Experimental results

| composition | pressure derivative of the bulk modulus, experimental |
|---|---|
| SnO2 (P42/mnm, cassiterite) | 7.4 |
| RbF (Fm-3m, NaCl structure, adiabatic, dB_S/dP, 298 K) | 5.6 |
| Fe (polycrystal) | 4 |
| LiBr (NaCl structure, from pressure derivatives of single-crystal elastic constants) | 5.4 |
| AgCl0.195Br0.805 | 6.9 |
| MgO (Fm-3m, periclase, isothermal) | 4 |
| Fe (hcp, high-pressure phase, zero-pressure value from equation-of-state fit, 298 K) | 5 |
| KBr (Fm-3m, rock salt, adiabatic modulus, 300 K) | 5.4 |